Measured properties

Experiment gives InP (F-43m, zincblende, r41, wavelength above 950 nm) a Pockels coefficient of 1.3 pm/V.
Experiment gives NH4H2PO4 (at 546 nm, r63) a Pockels coefficient of -8.5 pm/V.
Experiments find that NH4H2PO4 (r41, unclamped, 298 K) has a Pockels coefficient of 24 pm/V.
Experiments find that GaAs (r41, approximate, at 3-10 um wavelength) has a Pockels coefficient of 1.6 pm/V.
Experiments find that BaTiO3 (at 546 nm, tetragonal 4mm, r51, clamped (high frequency)) has a Pockels coefficient of 820 pm/V.
Experiment gives LiNbO3 (r22, clamped, 546-633 nm) a Pockels coefficient of 3.4 pm/V.
Experiments find that RbH2AsO4 (at 550 nm, r63, unclamped) has a Pockels coefficient of 15 pm/V.
Experiment gives CuCl (F-43m, zincblende, r41) a Pockels coefficient of 2.2 pm/V.
Experiments find that CdTe (F-43m, at 23350 nm, zincblende, r41, unclamped) has a Pockels coefficient of 5.5 pm/V.
Experiment gives NH4H2AsO4 (largest reported component) a Pockels coefficient of 9.2 pm/V.
Experiments find that LiNbO3 (at 633 nm, r22 (r222), unclamped, 1.7 mol% In-doped congruent, 298 K) has a Pockels coefficient of 4.8 pm/V.
Experiment gives ZnSe (at 633 nm, r41, clamped) a Pockels coefficient of 2 pm/V.
Experiments find that CdS (at 10600 nm, effective rc, unclamped, magnitude only) has a Pockels coefficient of 5.5 pm/V.
Experiment gives GaAs (at 1060 nm, cubic (-43m), r41, unclamped) a Pockels coefficient of -1.2 pm/V.
Experiment gives NH4H2PO4 (at 546 nm, r63, unclamped) a Pockels coefficient of 8.5 pm/V.
Experiment gives GaAs (at 3390 nm, r41) a Pockels coefficient of 1.2 pm/V.